formula & method & magnetic order \\
\hline
Nd2CuO4 (undoped, quasi-2D S=1/2 Heisenberg) & experiment & antiferromagnetic \\
MoF3 & experiment & antiferromagnetic \\
TbB6 & experiment & antiferromagnetic \\
Tb3Ga5O12 (Ia-3d, powder, garnet, six-sublattice, hyperfine-induced nuclear-electronic order, 0.04 K) & experiment & antiferromagnetic \\
Co2TiGa (Fm-3m, L2_1) & experiment & ferromagnetic \\
Fe0.5Ni0.5Br2 (4.2 K) & experiment & antiferromagnetic \\
RbFeS2 & experiment & antiferromagnetic \\
FeOOH (α, goethite, bulk) & experiment & antiferromagnetic \\
CePtSi2 (Cmcm, polycrystal, CeNiGe2 type) & experiment & antiferromagnetic \\
EuTi0.95Nb0.05O3 & experiment & antiferromagnetic \\
Cr2O3 (R-3c, corundum) & experiment & antiferromagnetic \\
AgFe3(SO4)2(OH)6 (jarosite, planar 120 degree structure) & experiment & antiferromagnetic \\